Experimental results

Pr (polycrystal, β, for In, 1075 to 1200 K) | measured | diffusion prefactor D0 0.096 cm²/s
U (polycrystal, gamma, for Mn, 1060 to 1212 K) | measured | diffusion prefactor D0 0.000181 cm²/s
Pr (P63/mmc, polycrystal, dhcp, for Cu, 926 to 1059 K) | measured | diffusion prefactor D0 0.084 cm²/s
TaC (for C, 1973 to 2973 K) | measured | diffusion prefactor D0 0.18 cm²/s
Cu0.533Zn0.467 (polycrystal, β, ordered, local fit to curved Arrhenius plot near 300 C, for Cu, 573 K) | measured | diffusion prefactor D0 0.8 cm²/s
Ag0.515Mg0.485 (for Ag, 773 to 973 K) | measured | diffusion prefactor D0 0.37 cm²/s
Nb (polycrystal, for O, 823 to 1373 K) | measured | diffusion prefactor D0 0.0037 cm²/s
Ag2S (α, for Se) | measured | diffusion prefactor D0 0.00017 cm²/s
CoO (for Co, 1173 to 1623 K) | measured | diffusion prefactor D0 0.0052 cm²/s
Cu (for O, 1223 to 1313 K) | measured | diffusion prefactor D0 0.017 cm²/s
Pt (Fm-3m, fcc, self-diffusion, for Pt) | measured | diffusion prefactor D0 0.05 cm²/s
Ag (for Ag) | measured | diffusion prefactor D0 0.7 cm²/s